{"formula": "CaAl2Si2O8 (anorthite, synthetic, no configurational entropy added, 298 K)", "source": "measured", "standard entropy [J/(mol K)]": 199}
{"formula": "Cr2Se3 (γ, 298.15 K)", "source": "measured", "standard entropy [J/(mol K)]": 178}
{"formula": "CuSO4 (chalcocyanite, 298 K)", "source": "measured", "standard entropy [J/(mol K)]": 109}
{"formula": "Ca3Al2O6 (cubic, 298 K)", "source": "measured", "standard entropy [J/(mol K)]": 205}
{"formula": "Pu2C3 (298 K)", "source": "measured", "standard entropy [J/(mol K)]": 150}
{"formula": "NbN (298 K)", "source": "measured", "standard entropy [J/(mol K)]": 44}
{"formula": "Ca3Al2Si3O12 (Ia-3d, grossular, 298.15 K)", "source": "measured", "standard entropy [J/(mol K)]": 260}
{"formula": "Cd(OH)2 (hexagonal, 298 K)", "source": "measured", "standard entropy [J/(mol K)]": 96}
{"formula": "Cu3AsTe3 (298 K)", "source": "measured", "standard entropy [J/(mol K)]": 286}
{"formula": "S (rhombic)", "source": "measured", "standard entropy [J/(mol K)]": 32}
{"formula": "Hg2(N3)2", "source": "measured", "standard entropy [J/(mol K)]": 205}
{"formula": "TaB2 (P6/mmm, hexagonal, 298 K)", "source": "measured", "standard entropy [J/(mol K)]": 44}
{"formula": "Ca3(PO4)2 (β, whitlockite, 298 K)", "source": "measured", "standard entropy [J/(mol K)]": 236}
{"formula": "MgSO4 (298 K)", "source": "measured", "standard entropy [J/(mol K)]": 92}
{"formula": "La (298 K)", "source": "measured", "standard entropy [J/(mol K)]": 57}
{"formula": "Fe7S8 (pyrrhotite, 298 K)", "source": "measured", "standard entropy [J/(mol K)]": 486}
{"formula": "CdI2 (α, C6, 298 K)", "source": "measured", "standard entropy [J/(mol K)]": 158}
{"formula": "As2O3 (298 K)", "source": "measured", "standard entropy [J/(mol K)]": 117}
{"formula": "NaAlO2 (Pna21, 298 K)", "source": "measured", "standard entropy [J/(mol K)]": 71}
{"formula": "CsBr (298 K)", "source": "measured", "standard entropy [J/(mol K)]": 113}
{"formula": "Sb2O3 (298 K)", "source": "measured", "standard entropy [J/(mol K)]": 133}
{"formula": "Sb (metal, 298 K)", "source": "measured", "standard entropy [J/(mol K)]": 46}
{"formula": "CuO (C2/c, tenorite, 298.15 K)", "source": "measured", "standard entropy [J/(mol K)]": 43}
{"formula": "Sb (III, 298 K)", "source": "measured", "standard entropy [J/(mol K)]": 46}